Experiments find that UO2 (Fm-3m, fluorite, 673 K) has a thermal conductivity of 5.9 W/(m K).